formula & method & optical gap [eV] \\
\hline
GaAs (direct, from linear extrapolation of squared absorption plot, optical absorption edge) & experiment & 1.39 \\
SiC (P63mc, 6H, excitonic gap, 0 K) & experiment & 3.02 \\
Zn0.12Mg0.88O (Fm-3m, film, rocksalt, optical transmission) & experiment & 6.25 \\
Cu2O (film, passive film on the metal, photocurrent spectroscopy) & experiment & 1.86 \\
Ga2O3 (table mostly from optical gaps) & experiment & 4.6 \\
ScN (film, n-type, heavily doped as grown, 300 K) & experiment & 2.1 \\
NiO (energy at half the first gap-excitation maximum, electron energy-loss spectroscopy) & experiment & 3.7 \\
ZrSe3 (ZrSe3 type, optical absorption) & experiment & 1.2 \\
Ba0.82Ca0.18Zr0.08Ti0.92O3 (ceramic, UV-visible) & experiment & 3.07 \\
CdSe (film, absorption onset, UV-Vis spectroscopy) & experiment & 1.7 \\
Zn1.44GeN2.08O0.38 (P63mc, powder, wurtzite, approximate, from absorption edge, diffuse reflectance) & experiment & 2.7 \\
CdS (film, cubic, direct, as deposited, chemical bath pH 10.5, optical transmission) & experiment & 2.26 \\
Sn2S3 (film, orthorhombic, direct, p-type, chemical bath deposited, annealed with sulfur at 450 C) & experiment & 1.75 \\
CdS (film, 4 at% Sn-doped, SILAR-grown) & experiment & 2.51 \\
ZnO (film, hexagonal, undoped, spin-coated, annealed at 450 C, Tauc plot) & experiment & 3.23 \\
SnO2 (film, on glass, 400 C process) & experiment & 4.03 \\